formula & method & unit cell \\
\hline
K2CO3 (monoclinic) & experiment & a = 5.64 Å, b = 9.84 Å, c = 6.88 Å \\
Sr(Mg0.33Ta0.67)O3 (hexagonal ordered Ba(Sr0.33Ta0.67)O3 type) & experiment & a = 5.65 Å, c = 6.95 Å \\
Sm0.80Yb0.20S & experiment & a = 5.91 Å \\
Mg2La (Fd-3m, C15) & experiment & a = 8.73 Å \\
EuHo2S4 (CaFe2O4 type) & experiment & c = 3.96 Å \\
H(H2O)SbO3 (Im-3, cubic) & experiment & a = 9.5 Å \\
LiSrVF6 (P-31c, LiCaAlF6 type) & experiment & a = 5.2 Å, c = 10.39 Å \\
Eu2SnS4 (orthorhombic, doubled cell, different axis setting) & experiment & a = 15.24 Å, b = 8.88 Å, c = 11.3 Å \\
MnBr2 (R-3m, powder, CdCl2 type, with about 0.01 mol% LiBr, hexagonal axes) & experiment & a = 3.87 Å, c = 18.85 Å \\
CsMnCrF6 (cubic) & experiment & a = 10.49 Å \\
InGaZn3O6 (R-3m, (1,3)-type) & experiment & a = 3.29 Å, c = 41.56 Å \\
Na2.7Ca3.4Mg0.2Al9.9Si26.4O72(H2O)24.5 (stilbite) & experiment & a = 13.69 Å, b = 18.25 Å, c = 11.31 Å \\